Reported measurements

formula & method & reflectance [%] \\
\hline
Pb9As4S15 (R3m, at 400 nm, gratonite, R2, polished section) & experiment & 37.8 \\
FeAsS (arsenopyrite, visible light) & experiment & 52 \\
FeS (P4/nmm, at 640 nm, mackinawite, R1, lower polarised value, natural mineral, minor Ni) & experiment & 23.3 \\
Ge (at 563.5 nm) & experiment & 51.6 \\
NiS2 (vaesite, in air, visible light, rounded) & experiment & 31 \\
Ag2SnFeS4 (at 480 nm, hocartite, in the basal plane) & experiment & 24.8 \\
Cu (film, at 450 nm, electrolytically deposited) & experiment & 48.8 \\
Be (at 400 nm, smooth surface, 298 K) & experiment & 38 \\
ZnS (sphalerite, visible light) & experiment & 18.5 \\
Rh (film, at 500 nm, polished electroplated coating) & experiment & 76 \\
KF (at 48500 nm, reststrahlen peak maximum, 298 K) & experiment & 86 \\
CoAs3 (Im-3, skutterudite, red light) & experiment & 51 \\